Experimental results

When GaN (acceptor, deepest of four Zn-related levels, for Zn) is measured, the defect level above the valence band is 1.42 eV.
When Ge (acceptor, for Au, 300 K) is measured, the defect level above the valence band is 0.47 eV.
Researchers measured SiC (6H, acceptor, hexagonal site, for B) and found that its defect level above the valence band is 0.27 eV.
When Si (double donor, 2+/+ transition, for vacancy) is measured, the defect level above the valence band is 0.13 eV.
When GaAs (acceptor, tentative assignment, for Ga vacancy-Ga antisite pair) is measured, the defect level above the valence band is 0.174 eV.
When GaN (film, acceptor, n-type, attributed hole trap, apparent activation energy varies with excitation, for Ga vacancy) is measured, the defect level above the valence band is 0.9 eV.
Researchers measured GaAs (first acceptor level, substitutional on Ga site, for Cu) and found that its defect level above the valence band is 0.146 eV.
Researchers measured GaAs (film, hole trap attributed to Fe, thermal activation energy, MBE-grown, for Fe) and found that its defect level above the valence band is 0.54 eV.
When Si (hole trap, radiation-induced, activation energy, for divacancy) is measured, the defect level above the valence band is 0.21 eV.
When Ge (acceptor, for Au) is measured, the defect level above the valence band is 0.62 eV.
Researchers measured Ge (acceptor, for Au, 300 K) and found that its defect level above the valence band is 0.63 eV.
Researchers measured ZnS (acceptor, approximate, for Ag) and found that its defect level above the valence band is 0.8 eV.